| composition | elastic constant C15 [GPa], measured |
|---|---|
| KAlSi3O8 (feldspar (microcline), monoclinic setting, 298 K) | -3.3 |
| NaAlSi2O6 (jadeite, 298 K) | 4 |